Experimental results

compound & method & heat of adsorption [kcal/mol] \\
\hline
W ((013) face, initial heat, for H2) & experiment & 33 \\
Pd (initial heat, per mole H2, for H2) & experiment & 28 \\
Mo (for O2) & experiment & 173 \\
Ni ((100) face, per H atom, relative to atomic H, 4-center site, for H) & experiment & 64 \\
Rh (chemisorption, for H2) & experiment & 26 \\
Ni (metal-hydrogen bond energy per H atom, for H) & experiment & 63 \\
Mo ((100) face, most strongly bound state, for CO, 298 K) & experiment & 86 \\
Pt ((111) face, initial heat at zero coverage, for CO) & experiment & 30 \\